Reported measurements

Al2O3 (film, Al 2p, ALD film, for Al) | lab-measured | core-level binding energy 75.38 eV
Na2Fe(NO)(CN)5 (Fe 2p3/2, for Fe) | lab-measured | core-level binding energy 711 eV
Cs (bcc, 5p, bulk component, for Cs) | lab-measured | core-level binding energy 11.83 eV
Se (powder, Se 3d5/2, for Se) | lab-measured | core-level binding energy 55.3 eV
NaBr (3s, for Br) | lab-measured | core-level binding energy 257 eV
Ga (3d5/2, relative to Fermi level, for Ga) | lab-measured | core-level binding energy 18.7 eV
Sn (3p3/2, for Sn) | lab-measured | core-level binding energy 714.7 eV
WO3 (O 1s, average of database entries, for O) | lab-measured | core-level binding energy 530.5 eV
Al (2s, for Al) | lab-measured | core-level binding energy 117.9 eV
Ni (M2,3 (3p), for Ni) | lab-measured | core-level binding energy 68 eV
Sn (3s1/2, for Sn) | lab-measured | core-level binding energy 884 eV
WO3 (powder, 4f7/2, for W) | lab-measured | core-level binding energy 35.9 eV
B4.55C (R-3m, polycrystal, rhombohedral, B 1s, B-C bonded component, for B) | lab-measured | core-level binding energy 188.5 eV
GaN (film, (0001) face, N 1s, p-type Mg-doped, uncleaned surface, not charge-corrected (C 1s at 284.1 eV), for N) | lab-measured | core-level binding energy 396.4 eV
TiO2 (film, Ti 2p1/2, surface oxide on TiAl particles, C 1s at 284.8 eV, for Ti) | lab-measured | core-level binding energy 464.9 eV
TbSb (4f, final state 6G, relative to Fermi level, for Tb) | lab-measured | core-level binding energy 10.1 eV
Ag (4s, for Ag) | lab-measured | core-level binding energy 95 eV
LiBF4 (Li 1s, for Li) | lab-measured | core-level binding energy 57 eV
ZnO (film, O 1s, oxide formed on zinc crystal surface exposed to oxygen, for O) | lab-measured | core-level binding energy 530.2 eV
NaCl (2p, C 1s = 285.0 eV reference, for Cl) | lab-measured | core-level binding energy 199.1 eV
AlN (film, N 1s, after sputter etching towards NiFe interface, for N) | lab-measured | core-level binding energy 397.4 eV
Sn (4d5/2, for Sn) | lab-measured | core-level binding energy 23.8 eV
ZrO2 (tetragonal, 3d3/2, for Zr) | lab-measured | core-level binding energy 184.7 eV
LiCl (2p, relative to vacuum level, for Cl) | lab-measured | core-level binding energy 205.7 eV